Measured properties

Q: What Néel temperature has been measured for VBr2 (120 degree spiral order)?
A: 30 K.

Q: What Néel temperature has been measured for DyRhSn?
A: 8 K.

Task: give the experimental result for U0.8Th0.2Sb2.
Answer: Néel temperature 168 K

Q: What Néel temperature has been measured for Tb0.3Y0.7 (extrapolated to 1 bar from high-pressure data)?
A: 111 K.